Values from experiment

composition	unit cell (measured)
Au0.09Cu0.76Ge0.15 (P63/mmc, powder, hcp ζ, quenched from 400 °C, 303 K)	a = 2.63 Å, c = 4.284 Å
LaSe (Fm-3m, rock-salt)	a = 6.06 Å
LaAu1.5Ga2.5 (P4/nmm, CaBe2Ge2 type)	a = 4.379 Å, c = 10.632 Å
PuB4O6(OH)2Cl	a = 6.491 Å, b = 11.184 Å, c = 9.63 Å
SmCo2.8Ga2.2 (HoNi2.6Ga2.4 type)	a = 8.876 Å, c = 4.089 Å
Mg (298 K)	a = 3.209 Å, c = 5.21 Å
S (rhombic, 298 K)	a = 10.47 Å, b = 12.87 Å, c = 24.49 Å
Cd2SnO4 (298 K)	a = 5.567 Å, b = 9.887 Å, c = 3.192 Å